What is the gap of Bi2Te2Se? It is 0.3 eV. The accepted value for the gap of TmTe is approximately 0.3 eV.